By experiment, one obtains for Si (Fd-3m, diamond, maximum, lightly doped limit, 300 K) an electron mobility of 1500 cm²/(V s). Measurements on GaAs (1.5e+17 carriers per cm³, n-type, not deliberately doped, 298 K) yield an electron mobility of 2400 cm²/(V s). By experiment, one obtains for Zn0.5Mg0.5Ga2O4 (spinel, n-type, melt-grown, maximum value, Hall, 298 K) an electron mobility of 10 cm²/(V s). By experiment, one obtains for GaP0.8As0.2 (5.5e+18 carriers per cm³, Te doped, 300 K) an electron mobility of 70 cm²/(V s). Measurements on ZnP2 (P21/c, β, monoclinic) yield an electron mobility of 3.5 cm²/(V s). By experiment, one obtains for SiC (P63mc, film, 1e+14 carriers per cm³, 4H, high-purity n-type epitaxial layer, 298 K) an electron mobility of 981 cm²/(V s). By experiment, one obtains for Si (1e+17 carriers per cm³, n-type, donor density 1e17 cm-3) an electron mobility of 800 cm²/(V s). By experiment, one obtains for Ag2Te (film, highest value reached among evaporated films 400-6600 A thick, Hall) an electron mobility of 3500 cm²/(V s). Measurements on Ba8.00Ga15.80Cu0.020Sn30.11 (I-43m, 3.3e+19 carriers per cm³, type-VIII clathrate, n-type, Hall, 300 K) yield an electron mobility of 51.2 cm²/(V s). Measurements on CdAs2 (tetragonal, along a, 300 K) yield an electron mobility of 100 cm²/(V s). Measurements on Ge (300 K) yield an electron mobility of 4400 cm²/(V s). Measurements on Si (highest reported, 300 K) yield an electron mobility of 1500 cm²/(V s). Measurements on GaAs (film, n-type, vapor phase epitaxial, 1.62e14 cm-3 carriers at 300 K, Hall, 77 K) yield an electron mobility of 153000 cm²/(V s). By experiment, one obtains for InAs (F-43m, 1e+16 carriers per cm³, zincblende, n-type, high-purity bulk, 300 K) an electron mobility of 22600 cm²/(V s). By experiment, one obtains for S (orthorhombic, drift, 298 K) an electron mobility of 0.0005 cm²/(V s). By experiment, one obtains for In0.53Ga0.47As (low-field) an electron mobility of 12000 cm²/(V s).